Laboratory data

Q: What thermal conductivity has been measured for Al2O3 (hexagonal)?
A: 35 W/(m K).

Task: give the experimental result for SrHfO3 (polycrystal, perovskite, corrected to 100% theoretical density, 298 K).
Answer: thermal conductivity 5.2 W/(m K)

Q: What thermal conductivity has been measured for LiH (Fm-3m, rocksalt, 615 K)?
A: 4.9 W/(m K).

Q: What thermal conductivity has been measured for BeO (100 K)?
A: 4000 W/(m K).

Task: give the experimental result for Ru (polycrystal, 1200 K).
Answer: thermal conductivity 83 W/(m K)

Task: give the experimental result for HfO2 (311 K).
Answer: thermal conductivity 1.67 W/(m K)

Q: What thermal conductivity has been measured for Cu (RRR 3000, smoothed fit to measured data, 100 K)?
A: 482 W/(m K).

Task: give the experimental result for SiC (293 K).
Answer: thermal conductivity 130 W/(m K)